HoNiAl (Fe2P type) by measurement -> magnetic order ferromagnetic
MnCr1.8Al0.2O4 (Fd-3m, spinel) by measurement -> magnetic order ferrimagnetic
YbBe13 (Fm-3c, NaZn13 type) by measurement -> magnetic order antiferromagnetic
La0.6Sr0.4FeO3 (film, G-type, 100 nm epitaxial film on SrTiO3 (001)) by measurement -> magnetic order antiferromagnetic